Reported measurements

| compound | thermal conductivity [W/(cm K)], experimental |
|---|---|
| Al2SiO4F2 (topaz, natural Brazil topaz, some OH may replace F, along a, 314.8 K) | 0.185 |
| GaAs (semi-insulating, 298 K) | 0.46 |
| LaF3 (273.8 K) | 0.0536 |
| W (3000 K) | 0.915 |
| Mg2SiO4 (Pnma, forsterite, lightly Cr4+-doped laser crystal) | 0.08 |
| InP (approximate) | 0.68 |
| Ga2O3 (β, along [010]) | 0.23 |
| Al (99.996+% pure, recommended value, 70 K) | 5 |
| GaSb (cubic) | 0.32 |
| C (graphite, highly oriented or single-crystal graphite, temperature not stated in table, along c) | 0.06 |
| ZnS (F-43m, zincblende, 273 K) | 0.264 |
| SiC (F-43m, polycrystal, β (cubic), made by pyrolysis of chlorosilanes, 11 K) | 0.0624 |